GaP0.8As0.2 is a semiconductor. Its band gap is 2.2 eV.

ZrNi2Ga has a band gap of 0 eV. It is a metal.